Reported measurements

Task: give the experimental result for KCa4Si8O20F(H2O)8 (at 589 nm, apophyllite, greatest principal value).
Answer: refractive index 1.537

Q: What refractive index has been measured for U(PO4)(OH)(H2O)2.5 (at 589 nm, vyacheslavite, middle principal value)?
A: 1.728.